Measured properties

As measured, CsH2AsO4 (in the basal plane) is found to have a refractive index of 1.57.
As measured, NaH2AsO4(H2O) is found to have a refractive index of 1.538.
KAlSi3O8 (at 589 nm, sanidine, greatest principal value) was studied experimentally, and its refractive index equals 1.528.
As2Se3 (amorphous, at 12000 nm) was studied experimentally, and its refractive index equals 2.7728.
As measured, SiO2 (amorphous, film, at 633 nm, thermal oxide on silicon) is found to have a refractive index of 1.46.
As measured, LiNbO3 (film, at 1550 nm, along c) is found to have a refractive index of 2.13.
H2O (P63/mmc, at 623 nm, ice Ih, relative to vacuum, in the basal plane, 270.15 K) was studied experimentally, and its refractive index equals 1.3079.
PbCl2 (yellow light) was studied experimentally, and its refractive index equals 2.2.
Ba2NaNb5O15 (at 633 nm, orthorhombic tungsten bronze, middle principal value, 298 K) was studied experimentally, and its refractive index equals 2.324.
LiNbO3 (at 633 nm, in the basal plane) was studied experimentally, and its refractive index equals 2.288.
As measured, KNbO3 (at 1064 nm, principal axis z = b, least principal value) is found to have a refractive index of 2.1196.
Gd2(MoO4)3 (at 633 nm, orthorhombic, class mm2, along c, 300 K) was studied experimentally, and its refractive index equals 1.901.
Mg(OH)2 (P-3m1, at 589 nm, brucite, single listed value) was studied experimentally, and its refractive index equals 1.57.
As measured, K2S2O6 (at 578 nm, in the basal plane, 298 K) is found to have a refractive index of 1.455.
As measured, NiCe(NO3)6(H2O)8 (at 589 nm, middle principal value) is found to have a refractive index of 1.602.
HgS (at 671 nm, cinnabar, in the basal plane) was studied experimentally, and its refractive index equals 2.816.